Reported measurements

In the laboratory, CdSe (F-43m, zinc blende, for Cd-Se) shows a bond length of 2.6 Å.